{"formula": "YBa2Cu3O7 (ceramic, oxygen content 7-δ)", "source": "experimental", "unit cell": "a = 3.82 Å, b = 3.89 Å, c = 11.68 Å"}
{"formula": "CaY2(CO3)4(H2O)6 (kimuraite, natural mineral, about a fifth of Y replaced by lanthanides)", "source": "experimental", "unit cell": "a = 9.25 Å, b = 23.98 Å, c = 6.04 Å"}
{"formula": "Rb2KC60 (fcc, sample 1 of 2, nominal composition)", "source": "experimental", "unit cell": "a = 14.34 Å"}
{"formula": "MgLiSb (C1)", "source": "experimental", "unit cell": "a = 6.61 Å"}
{"formula": "(LaS)1.13TaS2 (misfit layer, LaS layer subcell)", "source": "experimental", "unit cell": "b = 5.81 Å"}
{"formula": "Mg1.5Li0.5SnO3.5F0.5 (Fd-3m, spinel)", "source": "experimental", "unit cell": "a = 8.65 Å"}
{"formula": "Nb (bcc)", "source": "experimental", "unit cell": "a = 3.31 Å"}
{"formula": "CuU3O10 (monoclinic)", "source": "experimental", "unit cell": "a = 7.58 Å, b = 6.47 Å, c = 16.68 Å"}
{"formula": "Yb4Zr3O12 (R-3)", "source": "experimental", "unit cell": "a = 9.65 Å, c = 9.02 Å"}
{"formula": "U (γ, high-temperature phase)", "source": "experimental", "unit cell": "a = 3.52 Å"}
{"formula": "Sm3Fe27Ti2 (Nd3(Fe,Ti)29 type)", "source": "experimental", "unit cell": "a = 10.62 Å, b = 8.56 Å, c = 9.72 Å"}
{"formula": "Li2FeSiO4 (P21/n)", "source": "experimental", "unit cell": "a = 8.23 Å, b = 5.02 Å, c = 8.23 Å"}
{"formula": "TiCr1.1V0.9 (Im-3m, powder, bcc)", "source": "experimental", "unit cell": "a = 3.06 Å"}
{"formula": "Al66.8Pd21.2Ru12 (Fm-3, 1/0 cubic approximant, doubled face-centred cell)", "source": "experimental", "unit cell": "a = 15.61 Å"}
{"formula": "Pb2Sr2CeCu3O8 (powder)", "source": "experimental", "unit cell": "a = 5.43 Å, b = 5.47 Å, c = 15.82 Å"}
{"formula": "V2N (P-31m, β)", "source": "experimental", "unit cell": "a = 4.92 Å, c = 4.57 Å"}
{"formula": "PdF2 (P42/mnm, rutile type)", "source": "experimental", "unit cell": "a = 4.94 Å, c = 3.39 Å"}
{"formula": "BiNa (P4/mmm, L1_0, face-centred tetragonal cell)", "source": "experimental", "unit cell": "a = 4.9 Å"}
{"formula": "Hg (hR1, hexagonal axes)", "source": "experimental", "unit cell": "a = 3.47 Å"}
{"formula": "Ge12Sb2Te15 (trigonal)", "source": "experimental", "unit cell": "a = 4.21 Å"}
{"formula": "Cd2(Re4Te4(CN)12)(H2O)6 (orthorhombic)", "source": "experimental", "unit cell": "a = 10.68 Å, b = 15.53 Å, c = 19.12 Å"}
{"formula": "K2ZrSi3O9 (P63/m, wadeite, natural mineral)", "source": "experimental", "unit cell": "a = 6.89 Å, c = 10.17 Å"}
{"formula": "LiFePO4 (powder, olivine, regenerated, 1.2577% Al impurity)", "source": "experimental", "unit cell": "a = 10.33 Å, b = 6.01 Å, c = 4.69 Å"}
{"formula": "SrS (Fm-3m, B1)", "source": "experimental", "unit cell": "a = 6.04 Å"}
{"formula": "HoIrSn (P-62m, Fe2P type)", "source": "experimental", "unit cell": "a = 7.46 Å, c = 3.85 Å"}
{"formula": "Ni2P (P-62m, Ni2P type, annealed at 880 C, multiphase sample)", "source": "experimental", "unit cell": "c = 3.39 Å"}
{"formula": "IrSn (P63/mmc, NiAs type, 298 K)", "source": "experimental", "unit cell": "a = 3.99 Å, c = 5.57 Å"}
{"formula": "CsHSO4 (powder, II)", "source": "experimental", "unit cell": "a = 7.79 Å, b = 8.15 Å, c = 7.73 Å"}
{"formula": "NbSe2I2 (NbS2I2 type, triclinic, room-temperature form)", "source": "experimental", "unit cell": "a = 7.21 Å, b = 7.76 Å, c = 7.06 Å"}
{"formula": "TiMn2 (P63/mmc, C14)", "source": "experimental", "unit cell": "a = 4.83 Å, c = 7.92 Å"}
{"formula": "Ca2Al(OH)7(H2O)2.5 (double-layer, similar to C6)", "source": "experimental", "unit cell": "a = 5.74 Å"}
{"formula": "InN (P63mc, wurtzite, 298 K)", "source": "experimental", "unit cell": "c = 5.69 Å"}